| compound | thermal conductivity [W/(cm K)], experimental |
|---|---|
| Cu (soft, 293 K) | 3.85 |
| MgO (ceramic, 673 K) | 0.16 |
| Nb (at least 99.9% pure, 10 K) | 2.18 |
| SiC (P63mc, 6H, N-doped, 5e16 cm-3, in the basal plane, 300 K) | 3.6 |
| TiO2 (polycrystal, 99.5% pure, 98% dense, 1000 K) | 0.0346 |
| Si (boron-doped) | 1.6 |
| Al2O3 (film, rhombohedral) | 0.34 |
| SiC (polycrystal, β, CVD, 99.4% dense, 0.05 um grains, 1273 K) | 0.0995 |